{"formula": "ZrO2 (P21/c, powder, baddeleyite, pigment, given as specific gravity)", "source": "lab-measured", "density [g/cm³]": 5.7}